## Bi2S3 (polycrystal, orthorhombic, undoped, Kubelka-Munk optical absorption)
Experimental results
optical gap: 1.4 eV

## GaAs0.40P0.58N0.02 (film, nominal composition, annealed, on GaP(001), reflection/transmission absorption edge)
Experimental results
optical gap: 1.4 eV

## Ge2Sb2Te5 (amorphous, film, RF magnetron sputtered)
Experimental results
optical gap: 0.7 eV

## SnO2
Experimental results
optical gap: 3.6 eV

## Hg0.806Cd0.194Te (n-type, effective donors 2.2e16 cm-3, Burstein-Moss shifted at low temperature, infrared transmission, 77 K)
Experimental results
optical gap: 0.11 eV

## LiInSe2 (optical absorption, 298 K)
Experimental results
optical gap: 2.85 eV

## MoSe2 (film, indirect, electrodeposited polycrystalline, optical absorption)
Experimental results
optical gap: 1.14 eV

## MoO3 (optical absorption)
Experimental results
optical gap: 3.0 eV

## In2O3 (bixbyite, weak absorption onset, thick films or bulk, optical absorption)
Experimental results
optical gap: 2.6 eV

## Ge0.07GaN (P63mc, film, 1.6e+16 carriers per cm³, wurtzite, direct, n-type, sputtered at 100 C, N-deficient, UV-Vis Tauc plot, 298 K)
Experimental results
optical gap: 3.14 eV

## Bi2InNbO7 (powder, diffuse reflectance)
Experimental results
optical gap: 2.7 eV

## GaN (P63mc, film, wurtzite, 4 nm thick polycrystalline printed film, UV-Vis absorption)
Experimental results
optical gap: 3.3 eV

## YbFe2O4 (film, approximate, linear extrapolation of absorption edge, epitaxial film on YSZ, optical absorption)
Experimental results
optical gap: 0.1 eV

## TiO2 (P42/mnm, rutile, bulk material)
Experimental results
optical gap: 3.03 eV

## Ga2O3 (β, absorption edge for E parallel to a, undoped (001) crystal, along a, 298 K)
Experimental results
optical gap: 4.55 eV

## ZnO (film)
Experimental results
optical gap: 3.29 eV